Values from experiment

Experiments find that BaSO4 (powder, benzene, low coverage, for C6H6) has a heat of adsorption of 70 kJ/mol. Experiment gives W (for H2) a heat of adsorption of 193 kJ/mol. Experiments find that SiO2 (quartz column surface in dry He+O2 stream, trace coverage, for PuO4) has a heat of adsorption of 41 kJ/mol. Experiments find that Fe (physical adsorption, integral heat, approximate, for N2) has a heat of adsorption of 10 kJ/mol. Experiments find that C (graphite, desorption energy, coverage below 0.1, for CD4, 90 to 140 K) has a heat of adsorption of 12.6 kJ/mol. Experiment gives Co (polycrystal, zero coverage limit, for H2, 298 K) a heat of adsorption of 101 kJ/mol. Experiments find that SiO2 (silicalite-1, initial heat, zero-coverage limit, microporous zeolite, for C2H6) has a heat of adsorption of 30.54 kJ/mol. Experiment gives Pt ((311) face, initial heat, (1x2) reconstructed surface, for C2H4, 300 K) a heat of adsorption of 220 kJ/mol. Experiments find that Pd (polycrystal, zero coverage limit, for O2, 298 K) has a heat of adsorption of 294 kJ/mol. Experiments find that Rh ((100) face, dissociative, zero-coverage limit, per O2 molecule, for O2) has a heat of adsorption of 384 kJ/mol. Experiment gives NaCl (second-law, tracer amounts, for TeCl4) a heat of adsorption of 70 kJ/mol. Experiments find that Mn (polycrystal, low coverage, for CO2, 298 K) has a heat of adsorption of 260 kJ/mol.